Experiment gives CdTe (in vacuum, for In, 723 to 1273 K) an activation energy of diffusion of 1.6 eV. Experiment gives Si (for Si) an activation energy of diffusion of 5.1 eV. Experiment gives KC8 (stage-1 graphite intercalation compound, liquid-like disordered K layer, for K, 623 to 698 K) an activation energy of diffusion of 0.18 eV. Experiment gives WC (reactive diffusion in carbide layer, for C) an activation energy of diffusion of 4.5 eV.